Laboratory data

| formula | density [g/cm³], experimental |
|---|---|
| PbCO3 (Pnma, cerussite, specific gravity) | 6.6 |
| Pb2MnTeO6 (cubic) | 8.643 |